Task: give the experimental result for KAlSi3O8 (at 589 nm, amazonite, single value).
Answer: refractive index 1.52